| compound | core-level binding energy [eV], lab-measured |
|---|---|
| Na2SiO3 (amorphous, Si 2p, glass, for Si) | 102.1 |
| Ta2O5 (4f7/2, for Ta) | 26.6 |
| Gd (4d5/2, for Gd) | 142 |
| NiO (O 1s, for O) | 530 |
| Mo (M4 edge (3d3/2), for Mo) | 231.1 |
| Au (film, 4f7/2, charge-reference value, for Au) | 84 |
| Ta (3d3/2, for Ta) | 1793 |
| Ti (2s, for Ti) | 561.4 |
| Ti (M1 (3s), for Ti) | 59 |
| SiC (P63mc, 6H, Si 2p3/2, Pd-covered substrate, for Si) | 100.8 |
| TiO2 (O 1s, under alkyl phosphate monolayer, aliphatic C 1s at 285.0 eV, for O) | 530.1 |
| Bi2O3 (4d5/2, surface oxide on Cu3BiS3, after cleaning, for Bi) | 442.51 |
| AlN (film, 2p, N-implanted Al, 1x10^18 ions/cm2, at surface, for Al) | 74.2 |
| ZnS (F-43m, powder, sphalerite, 2p1/2, purified natural mineral, for Zn) | 1044.3 |
| KF (2p3/2, charging-corrected, relative to vacuum, for K) | 297.9 |
| TiN (Ti 2p3/2, for Ti) | 454.8 |
| Al2O3 ((11-20) face, O 1s, oxide component, take-off angle 20 deg, C 1s at 284.8 eV, for O) | 530.7 |
| MoS2 (powder, 2p1/2, poorly crystalline powder, for S) | 163.1 |
| SrMn0.98Ni0.02O3 (P63/mmc, powder, hexagonal, 2p1/2, Mn4+ component, for Mn) | 655.7 |
| Na2CrO4 (Cr 2p level, for Cr) | 579.3 |
| CaZrO3 (2s, C1s at 285.0 eV, for O) | 20.6 |
| ZnSe (Se 3p3/2, for Se) | 159.7 |
| W (3d5/2, for W) | 1807 |
| Ru (L3 edge (2p3/2), for Ru) | 2837.9 |